Experimental results

Zr2TlC (P63/mmc, M2AX (211 MAX phase), theoretical density from lattice parameters) | lab-measured | density 9.2 g/cm³
Sr3Ga2N4 (orthorhombic) | lab-measured | density 5.2 g/cm³
Cu2S (tetragonal, quenched high-pressure form, specific gravity) | lab-measured | density 5.9 g/cm³
Co (polycrystal, wrought metal) | lab-measured | density 8.8 g/cm³
Ba(OH)2(H2O)8 (293 K) | lab-measured | density 2.1 g/cm³
Ca2(IO3)2CrO4 (P21/c, dietzeite) | lab-measured | density 3.6 g/cm³
Na9(SO4)4(IO3) (hectorfloresite, measured specific gravity) | lab-measured | density 2.8 g/cm³
Al2O3 (R-3c, sapphire, Ti-doped laser crystal) | lab-measured | density 4 g/cm³